| composition | reflectance [%], experimental |
|---|---|
| FeCO3 (at 22000 nm, siderite, natural crystal, along c) | 5.7 |
| Tl4Hg3Sb2As8S20 (at 400 nm, vrbaite, R2, higher of two polarised reflectances) | 49 |
| TlAg2Au3Sb10S10 (at 640 nm, criddleite, R1, lower reflectance of anisotropic section) | 34 |
| SiO2 (at 500 nm, 298 K) | 4 |
| ZnS (F-43m, at 625 nm, sphalerite, natural mineral, mean of measurements, in air) | 16 |
| Sb2S3 (Pnma, at 580 nm, stibnite, R2, higher of the two polarised reflectances) | 46 |
| InP (at 826.6 nm, calculated from measured dielectric function) | 30 |
| Ir (at 1060 nm) | 79 |
| Al (film, at 2000 nm) | 97 |
| FeO(OH) (Pnma, at 420 nm, goethite, maximum) | 18 |
| UO2 (uraninite, visible light) | 17 |
| Co (at 1000 nm) | 67 |
| Pt (film, at 1500 nm, freshly evaporated mirror coating) | 82 |
| W (at 700 nm, polished surface, 293 K) | 49 |
| Fe3O4 (magnetite) | 21 |
| PbTe (at 662 nm, altaite, natural mineral, polished section) | 64 |
| Ni11As8 (at 546 nm, maucherite) | 48 |
| Cu (film, at 600 nm, electrolytically deposited, normal incidence) | 84 |
| W (at 10600 nm, listed for 9-11 um band) | 96 |
| BiTe (wehrlite, mean, green light, in air) | 55 |
| Cu3AsSe3 (Fd-3m, at 580 nm, mgriite) | 27 |
| BaTiO3 (at 2000 nm, polished surface) | 15 |
| Pb3Bi2S6 (at 700 nm, xilingolite, R2, higher of two polarised values) | 41 |
| Pt (at 650 nm, polished mirror) | 66 |
| Ag (film, at 578 nm, sputtered) | 94 |
| C (P63/mmc, at 450 nm, graphite, along c) | 7 |
| Ag4Pd3Te4 (at 640 nm, sopcheite, R1 of anisotropic polished section) | 44 |
| Pb4(CO3)Cl6(H2O) (at 650 nm, barstowite, polished section, lower of two anisotropic values) | 12 |
| ZnO (at 589 nm, zincite) | 10 |
| CaMn2O4 (at 470 nm, marokite, minimum of anisotropic reflectance, polished section) | 17 |
| As (white light (3050 K source), relative to pyrite 54.5%, mean over orientations, 298 K) | 50 |
| Tl4Hg3Sb2As8S20 (at 580 nm, vrbaite, R2, higher of two polarised reflectances) | 30 |